Experimental results

composition, source, saturation moment per atom [μB]
Co2HfAl (at 4.2 or 5 K), experimental, 0.203